Laboratory data

## Ge (at 619.9 nm)
Experimental results
refractive index: 5.6

## Ca3V10O28(H2O)17 (at 589 nm, pascoite, greatest principal value)
Experimental results
refractive index: 1.8